Experimental results

Q: What refractive index has been measured for CsYb(SO4)2(H2O)4 (P21/c, at 435 nm, greatest principal value)?
A: 1.564.

Q: What refractive index has been measured for Gd2O3 (film, at 2500 nm, indicative, varies with preparation)?
A: 1.915.